Values from experiment

Mg2Al4Si5O18 (at 589 nm, cordierite) was studied experimentally, and its refractive index equals 1.54. Fe(UO2)2(AsO4)2(H2O)8 (at 589 nm, metakahlerite, least principal value) was studied experimentally, and its refractive index equals 1.608.